Experimental results

composition, source, unit cell
Zr2Co (tetragonal), measured, "a = 6.366 Å, c = 5.477 Å"
Ti2CdC (211 MAX phase), measured, "a = 3.1 Å, c = 14.41 Å"